Measured properties

- MgCaSiO4 (Pnma, olivine): density (experimental) 3.038 g/cm³
- Mg2SiO4 (forsterite): density (experimental) 3.217 g/cm³
- C (amorphous, film, ta-C, 11 nm thick film): density (experimental) 3.07 g/cm³
- Mn1.5Fe0.5PO4(OH) (P21/c, triploidite, X-ray density): density (experimental) 3.8 g/cm³
- Bi0.9Eu0.1FeO3 (ceramic, X-ray density, nominal composition, minor impurity phases present): density (experimental) 8.309 g/cm³
- Al: density (experimental) 2.65 g/cm³
- CoGe1.5S1.5 (cubic, directly measured density): density (experimental) 5.54 g/cm³
- As (α, rhombohedral): density (experimental) 5.778 g/cm³
- Sr2LaSbO6 (cubic): density (experimental) 5.91 g/cm³
- N2 (Pa-3, α, cubic, 20 K): density (experimental) 1.026 g/cm³
- TaC (face-centred cubic, theoretical density): density (experimental) 14.4 g/cm³
- Ir (fcc, 298 K): density (experimental) 22.6 g/cm³